Values from experiment

[experimental] LaTiO3 (perovskite, O 1s, spent catalyst after H2 reduction and CO hydrogenation, for O): core-level binding energy = 529.6 eV
[experimental] Sc2O3 (2p3/2, oxide grown on metal, for Sc): core-level binding energy = 401.6 eV
[experimental] In2S3 (In photoelectron line, for In): core-level binding energy = 444.5 eV
[experimental] Fe (2p3/2, apparently relative to vacuum level, for Fe): core-level binding energy = 712.05 eV
[experimental] La0.5Sr0.5Co0.8Ga0.2O3 (film, Sr 3d5/2, lowest-energy component from curve fit, oxygen-deficient (3-delta), for Sr): core-level binding energy = 131.5 eV
[experimental] Al (2p3/2, for Al): core-level binding energy = 72.2 eV
[experimental] LiF (1s, for F): core-level binding energy = 684.9 eV
[experimental] NiO (film, Ni 2p3/2, nanocrystalline film on ITO, for Ni): core-level binding energy = 854.1 eV